Measurements on SiO2 (polycrystal, trigonal, polycrystal average from single-crystal data, 293 K) yield a bulk modulus of 38 GPa.

By experiment, one obtains for Mg2SiO4 (Pnma, forsterite) a bulk modulus of 123 GPa.

By experiment, one obtains for NaBr (polycrystal, cubic, polycrystalline average calculated from single-crystal elastic data, 293 K) a bulk modulus of 19 GPa.

Measurements on Tb4O7 (cubic fluorite, Birch-Murnaghan fit with pressure derivative 4) yield a bulk modulus of 196 GPa.